Values from experiment

Q: What heat of adsorption has been measured for Ni ((110) face, β1, β2 states, for H2, 298 K)?
A: 21.5 kcal/mol.

Q: What heat of adsorption has been measured for AgCl (for CO)?
A: 7.5 kcal/mol.